| composition | magnetic order, experimental |
|---|---|
| GdCo2Si2 (I4/mmm, polycrystal, ThCr2Si2 type) | antiferromagnetic |
| Cr0.121Au0.879 | antiferromagnetic |
| VUS3 | antiferromagnetic |
| NpC (Fm-3m, antiferromagnetic between 200 and 310 K) | ferromagnetic |
| RbFe(MoO4)2 (P-3, 120° spin structure in ab plane) | antiferromagnetic |
| FeBO3 (easy-plane) | antiferromagnetic |
| Mn2As0.20Sb0.80 (P4/nmm, Cu2Sb type, below exchange inversion, ferrimagnetic above) | antiferromagnetic |
| Pt3Co | ferromagnetic |
| TiBe1.8Cu0.2 | ferromagnetic |
| Ba2Ni2Fe12O22 (Y-type hexagonal ferrite) | ferrimagnetic |
| Li0.5Fe1.25Cr1.25O4 (N-type, with compensation temperature) | ferrimagnetic |
| Ba2NiReO6 (Fm-3m) | ferrimagnetic |
| SmTe3 (at very low temperatures) | antiferromagnetic |
| SmFeO3 (perovskite) | antiferromagnetic |
| Mn2O3 (Ia-3, cubic) | antiferromagnetic |
| YFeO3 (Pnma, with weak ferromagnetic moment) | antiferromagnetic |
| MnF2 (tetragonal cell) | antiferromagnetic |
| EuTe (Fm-3m, rock salt, undoped, insulating) | antiferromagnetic |
| Cu0.5In0.5Cr2S4 (spinel) | antiferromagnetic |
| Fe3GeTe2 (2D thin layers) | ferromagnetic |
| K2MnF4 (4.2 K) | antiferromagnetic |
| Er (at very low temperature) | ferromagnetic |
| GdVO3 (orthorhombic, canted) | antiferromagnetic |
| Mn3O4 (spinel, Yafet-Kittel type below 33 K) | ferrimagnetic |
| Mn0.1Ti0.9O (Fm-3m, ceramic, NaCl type) | antiferromagnetic |
| Sr2CoReO6 | antiferromagnetic |
| CrN (Fm-3m, film, rocksalt, (111) film on sapphire, initial measurements suggested ferromagnetism) | antiferromagnetic |
| SrFe2As2 (spin density wave, orthorhombic low-temperature phase) | antiferromagnetic |
| Sr2MnWO6 | antiferromagnetic |
| YCrO3 | antiferromagnetic |
| Pr (P63/mmc, double hcp, sinusoidal) | antiferromagnetic |
| CoCr2O4 (ferrimagnetic spiral) | ferrimagnetic |